Take the energy gap of B (β-rhombohedral) to be 1.56 eV. Calcium boride (CaB6) is a semiconductor with an energy gap of 1.0 eV.